LiCl (Fm-3m, NaCl structure) | measured | unit cell a = 5.14 Å
Mg7Si8O22(OH)2 (anthophyllite) | measured | unit cell a = 18.61 Å, b = 18.01 Å, c = 5.24 Å
ZnSb (orthorhombic) | measured | unit cell a = 6.17 Å
InAsO4(H2O)2 (orthorhombic, axis setting with b < c < a) | measured | unit cell c = 10.35 Å
K2PbFe(NO2)6 | measured | unit cell a = 10.31 Å
Pd2As (palladoarsenide) | measured | unit cell a = 9.25 Å, b = 8.47 Å, c = 10.44 Å
CoCl2 (R-3m, CdCl2 type) | measured | unit cell c = 17.43 Å
CaAlSiN3 (orthorhombic) | measured | unit cell b = 5.65 Å
Ag2ZnSiS4 (monoclinic) | measured | unit cell a = 6.41 Å, b = 6.55 Å, c = 7.93 Å
AgMg (β, cP2) | measured | unit cell a = 3.31 Å
K2PbNi(NO2)6 (cubic) | measured | unit cell a = 10.55 Å
Yb2Fe17N3 | measured | unit cell a = 8.57 Å, c = 8.5 Å
MgB4O5(OH)4(H2O)7 (hungchaoite) | measured | unit cell a = 8.81 Å, b = 10.64 Å, c = 7.89 Å
Rb2Ag2GeS4 (monoclinic) | measured | unit cell c = 6.3 Å
Si3N4 (β, hexagonal) | measured | unit cell a = 7.59 Å, c = 2.9 Å
BaTiO3 | measured | unit cell a = 4.01 Å
La3Si2 | measured | unit cell a = 7.87 Å, c = 4.5 Å
LiCoO2 (R-3m, powder, hydrothermal, 200 C, 150 nm platelets) | measured | unit cell a = 2.81 Å, c = 14.04 Å
Mn (293 K) | measured | unit cell a = 8.89 Å
Cu7SnSb (TiCu3 family, orthorhombic) | measured | unit cell a = 5.49 Å
Bi2.5Na0.5Nb2O9 (Aurivillius m=2, 298 K) | measured | unit cell a = 5.49 Å, b = 5.46 Å, c = 24.92 Å
HgCl (I4/mmm, calomel, 299 K) | measured | unit cell a = 4.48 Å, c = 10.91 Å
SrAl12O19 (P63/mmc, magnetoplumbite, along c) | measured | unit cell c = 21.99 Å
NbC (298 K) | measured | unit cell a = 4.47 Å
LiNi0.8Co0.1Mn0.1O2 (R-3m, powder, α-NaFeO2 type, 103% Li added in synthesis) | measured | unit cell a = 2.87 Å, c = 14.2 Å
LuCl3 (monoclinic) | measured | unit cell c = 6.39 Å
Si (Fd-3m, diamond, 1573 K) | measured | unit cell a = 5.46 Å
KCd4(VO4)3 (distorted scheelite type) | measured | unit cell a = 12.89 Å, b = 13.37 Å, c = 7.09 Å
RhAs (MnP type (B31)) | measured | unit cell a = 5.62 Å
CrSi | measured | unit cell a = 4.63 Å
NbGe2 (P6222, C40) | measured | unit cell a = 4.98 Å, c = 6.81 Å
YbF3 (powder, YF3 type) | measured | unit cell a = 6.22 Å, b = 6.79 Å, c = 4.43 Å